Laboratory data

Pt(NH3)2(NO3)2 (cis) by measurement -> unit cell a = 9.76 Å, b = 10.087 Å, c = 13.495 Å
AlPd (Pm-3m, CsCl type, high-temperature modification) by measurement -> unit cell a = 3.043 Å
ZnTm2S4 (olivine type) by measurement -> unit cell a = 13.227 Å
CoGd2Co2Ge3O12 (Ia-3d, garnet) by measurement -> unit cell a = 12.402 Å
Li0.8Zn2 (Ck) by measurement -> unit cell a = 4.36 Å, c = 2.51 Å
PbFe3(OH)6(PO4)(SO4) (R3m, corkite) by measurement -> unit cell a = 7.28 Å, c = 16.821 Å
KFeF4 (orthorhombic, 298 K) by measurement -> unit cell c = 12.3 Å
ZrC (Fm-3m, NaCl type (B1)) by measurement -> unit cell a = 4.694 Å